According to lab measurements, Mg2V2O7 (298 K) has a formation enthalpy of -2842.2 kJ/mol.
According to lab measurements, SiC (298 K) has a formation enthalpy of -66.2 kJ/mol.